Reported measurements

Measurements on KI (Fm-3m, NaCl structure, adiabatic, 298 K) yield an elastic constant C11 of 28 GPa.

Measurements on Nb (cubic, 298 K) yield an elastic constant C11 of 246 GPa.

Measurements on YB66 (Fm-3c, at 60 MHz, 300 K) yield an elastic constant C11 of 380 GPa.

By experiment, one obtains for (NH4)2BeF4 (220 K) an elastic constant C11 of 36 GPa.

By experiment, one obtains for BaF2 an elastic constant C11 of 90 GPa.

Measurements on PbSe (cubic, 298 K) yield an elastic constant C11 of 118 GPa.

By experiment, one obtains for InP (F-43m, zincblende) an elastic constant C11 of 102 GPa.

Measurements on KF (Fm-3m, NaCl structure, adiabatic, 298 K) yield an elastic constant C11 of 66 GPa.